Values from experiment

Task: give the experimental result for SiO2 (amorphous, fused silica, Corning 7940, 298 K).
Answer: thermal conductivity 1.38 W/(m K)

Q: What thermal conductivity has been measured for Al (99.5% pure, 273 to 373 K)?
A: 221 W/(m K).

Task: give the experimental result for Ni (commercially pure nickel (Ni 200), 473 K).
Answer: thermal conductivity 61.6 W/(m K)

Q: What thermal conductivity has been measured for Al2O3 (sapphire, 293 K)?
A: 38.5 W/(m K).

Task: give the experimental result for V5Si3 (293 K).
Answer: thermal conductivity 12.56 W/(m K)

Q: What thermal conductivity has been measured for ThO2 (ceramic, 773 K)?
A: 5.1 W/(m K).

Q: What thermal conductivity has been measured for P (black phosphorus, along first principal lattice direction, axis not named, 298 K)?
A: 6.44 W/(m K).

Q: What thermal conductivity has been measured for Co (polycrystal, 200 K)?
A: 122 W/(m K).

Task: give the experimental result for P (black phosphorus, two-dimensional sample, along armchair, 298 K).
Answer: thermal conductivity 10 W/(m K)

Q: What thermal conductivity has been measured for Al2O3 (ceramic, α, 99.5% pure, bulk density 3.87 g/cm3, 373 K)?
A: 25.9 W/(m K).

Q: What thermal conductivity has been measured for Ca5(PO4)3F (polycrystal, fluorapatite, 298 K)?
A: 1.37 W/(m K).

Task: give the experimental result for Nb (800 K).
Answer: thermal conductivity 61.3 W/(m K)

Q: What thermal conductivity has been measured for Cd (polycrystal, redistilled, cast, 173 K)?
A: 96.7 W/(m K).

Q: What thermal conductivity has been measured for Zn (273 K)?
A: 127.9 W/(m K).

Task: give the experimental result for ThO2 (sample density 9110 kg/m3, 600 K).
Answer: thermal conductivity 6.6 W/(m K)

Task: give the experimental result for CrB (zero porosity, 293 K).
Answer: thermal conductivity 20.2 W/(m K)